Experimental results

According to lab measurements, CaAl4Si2O10(OH)2 (margarite, 2M mica, monoclinic) has a monoclinic angle β of 95 °.
In the laboratory, Mg9Si4O18H2 (clinohumite) shows a monoclinic angle β of 100.64 °.
According to lab measurements, CrBr2 has a monoclinic angle β of 93.9 °.
In the laboratory, Be2FeY2Si2O10 (gadolinite) shows a monoclinic angle β of 90.5 °.
In the laboratory, K2Ca(SO4)2(H2O) (syngenite, 298 K) shows a monoclinic angle β of 104 °.
According to lab measurements, Pb5Sb3AsS11 (lopatkaite, monoclinic) has a monoclinic angle β of 100.71 °.
In the laboratory, HfF4 shows a monoclinic angle β of 126.1 °.
In the laboratory, Lu2(SO4)3(H2O)8 (monoclinic) shows a monoclinic angle β of 103 °.
In the laboratory, Ag1.68Sn1.25Se3.8 (monoclinic) shows a monoclinic angle β of 111.98 °.
In the laboratory, Li0.89PbVS3 (lithium-intercalated PbVS3, monoclinic) shows a monoclinic angle β of 98.8 °.
According to lab measurements, Eu2O2SO4 (powder) has a monoclinic angle β of 107.31 °.
According to lab measurements, Ce3Cl(SiS4)2 (monoclinic) has a monoclinic angle β of 97.07 °.
According to lab measurements, PbMn8O16 (coronadite) has a monoclinic angle β of 90.39 °.
According to lab measurements, KYbP2O7 (NaFeP2O7 (I) type) has a monoclinic angle β of 106.67 °.
According to lab measurements, K(IF5)3F has a monoclinic angle β of 90.49 °.
According to lab measurements, GaPO4(H2O)2 (monoclinic) has a monoclinic angle β of 102.7 °.